Values from experiment

As measured, MgF2 (polycrystal, at 3000 nm) is found to have a refractive index of 1.36. Na3AlF6 (P21/c, at 589 nm, cryolite, monoclinic, middle principal value) was studied experimentally, and its refractive index equals 1.338. LiB3O5 (at 355 nm, greatest principal value, 293 K) was studied experimentally, and its refractive index equals 1.644. As measured, KCl (at 200 nm, cubic, 298 K) is found to have a refractive index of 1.717. Ca4(PO4)2O (P21, at 589 nm, monoclinic (hilgenstockite), least principal value) was studied experimentally, and its refractive index equals 1.643. As measured, LiTaO3 (at 3.189e+06 nm, microwave, at 94 GHz, in the basal plane) is found to have a refractive index of 6.5. Mg2P2O7 (P21/c, at 589 nm, monoclinic, middle principal value) was studied experimentally, and its refractive index equals 1.604. Mg3BO3F3 (at 589 nm, middle principal value) was studied experimentally, and its refractive index equals 1.5086. Al2O3 (α, ruby, 0.05% Cr-doped, along c, 298 K) was studied experimentally, and its refractive index equals 1.755. Fe3(PO4)2(H2O)8 (C2/m, at 589 nm, vivianite, middle principal value) was studied experimentally, and its refractive index equals 1.602. (NaAlSiO4)3CaCO3H2O (at 589 nm, cancrinite, natural, 1.77 wt% K2O, along c) was studied experimentally, and its refractive index equals 1.501. CaSiO3 (at 589 nm, wollastonite, monoclinic, mean index, natural mineral) was studied experimentally, and its refractive index equals 1.63. As measured, PbS (at 124 nm) is found to have a refractive index of 0.879. As measured, LiHF2 (at 589 nm, greatest principal value) is found to have a refractive index of 1.408. Ca5CO3(SiO4)2 (at 589 nm, β, spurrite, least principal value) was studied experimentally, and its refractive index equals 1.64. As measured, MgF2 (P42/mnm, at 589.56 nm, rutile, along c) is found to have a refractive index of 1.388. K3LuF6 (at 589 nm, Ng' of crystal grains, may not be principal index, greatest principal value) was studied experimentally, and its refractive index equals 1.487. As measured, NH4HF2 (at 589 nm, solid, greatest principal value) is found to have a refractive index of 1.387. Nb2O5 (amorphous, film, waveguide film) was studied experimentally, and its refractive index equals 2.29. CoSi2 (Fm-3m, at 1240 nm, fluorite) was studied experimentally, and its refractive index equals 1.227. As measured, Hg(CN)2 (at 589 nm, greatest principal value) is found to have a refractive index of 1.645. K4MnCl6 (at 589 nm, chlormanganokalite, along c) was studied experimentally, and its refractive index equals 1.59. As measured, Ca3Si2O7 (at 589 nm, least principal value) is found to have a refractive index of 1.641. As measured, MgCl2(H2O)6 (at 589 nm, bischofite, monoclinic, greatest principal value) is found to have a refractive index of 1.528. KTa0.65Nb0.35O3 (at 488 nm) was studied experimentally, and its refractive index equals 2.35. As measured, BaTiO3 (at 550 nm, tetragonal 4mm, in the basal plane) is found to have a refractive index of 2.44. As measured, S (at 589 nm, α, orthorhombic, greatest principal value) is found to have a refractive index of 2.2452. (CaO)2(Al2O3)(H2O)7.5 (at 589 nm, along c) was studied experimentally, and its refractive index equals 1.505. As measured, Mn3O4 (hausmannite, lithium light, along c) is found to have a refractive index of 2.15. SiO2 (amorphous, film, LPCVD from TEOS + O2 at 700 C, contains OH) was studied experimentally, and its refractive index equals 1.46. BaClF (tetragonal, single value) was studied experimentally, and its refractive index equals 1.64. As measured, Ir (at 1550 nm) is found to have a refractive index of 3.14.